Measured properties

Task: give the experimental result for Ge (73 K).
Answer: elastic constant C11 132 GPa

Task: give the experimental result for PbS (cubic, 300 K).
Answer: elastic constant C11 127 GPa

Task: give the experimental result for Mg2SiO4 (forsterite).
Answer: elastic constant C11 329 GPa

Q: What elastic constant C11 has been measured for ThRu2Si2 (80 K)?
A: 268 GPa.

Q: What elastic constant C11 has been measured for Mg0.8Fe0.2SiO3 (orthorhombic pyroxene, 298 K)?
A: 229 GPa.

Q: What elastic constant C11 has been measured for Ti0.27V0.73 (β (bcc))?
A: 192 GPa.

Task: give the experimental result for Fe.
Answer: elastic constant C11 242 GPa

Task: give the experimental result for CdTe (F-43m, zinc blende, 77 K).
Answer: elastic constant C11 56 GPa

Task: give the experimental result for NaClO3.
Answer: elastic constant C11 49 GPa

Q: What elastic constant C11 has been measured for NaBrO3?
A: 55 GPa.

Q: What elastic constant C11 has been measured for Fe (cubic, adiabatic, 298 K)?
A: 233 GPa.

Q: What elastic constant C11 has been measured for Fe2SiO4 (fayalite (olivine), 298 K)?
A: 266 GPa.

Q: What elastic constant C11 has been measured for SrTiO3 (293 K)?
A: 318 GPa.

Task: give the experimental result for BaF2 (Fm-3m, fluorite).
Answer: elastic constant C11 90 GPa

Task: give the experimental result for Y.
Answer: elastic constant C11 75 GPa

Task: give the experimental result for Hf (hexagonal, 293 K).
Answer: elastic constant C11 181 GPa